Measured properties

Q: What core-level binding energy has been measured for Tm (5s, for Tm)?
A: 53 eV.

Q: What core-level binding energy has been measured for BiOBr (powder, 4f5/2, nanosheet powder, for Bi, 298 K)?
A: 164.62 eV.

Task: give the experimental result for Ge (3p1/2, relative to valence band top, for Ge).
Answer: core-level binding energy 124.9 eV

Task: give the experimental result for KBr (2p3/2, for K).
Answer: core-level binding energy 294.4 eV